Measurements on Ni2CO3(OH)2 (at 589 nm, least principal value) yield a refractive index of 1.67. Measurements on KAlSi3O8 (at 589 nm, adularia, greatest principal value) yield a refractive index of 1.53. By experiment, one obtains for Ca4B10O19(H2O)7 (at 589 nm, priceite, natural, Oregon, least principal value) a refractive index of 1.572. Measurements on Zn3(PO4)2(H2O)4 (Pnma, at 589 nm, hopeite, middle principal value) yield a refractive index of 1.591. Measurements on Al2(SO4)(OH)4(H2O)7 (P21/c, at 589 nm, aluminite, least principal value) yield a refractive index of 1.459. Measurements on Al2O3 (average index) yield a refractive index of 1.76. Measurements on MgSO4(H2O)3 (at 589 nm, least principal value) yield a refractive index of 1.495. Measurements on Co0.1Mg0.9Al2O4 (spinel, fired with boric acid addition) yield a refractive index of 1.736. Measurements on Na2Al2Si3O10(H2O)2 (natrolite, red light, middle principal value) yield a refractive index of 1.48. By experiment, one obtains for Zr(SO4)2(H2O)4 (Fddd, at 589 nm, greatest principal value) a refractive index of 1.676. Measurements on Fe3(SO4)4(H2O)14 (at 589 nm, middle principal value) yield a refractive index of 1.571. By experiment, one obtains for NaCl (Fm-3m, at 656.3 nm, rock salt, 291 K) a refractive index of 1.5407.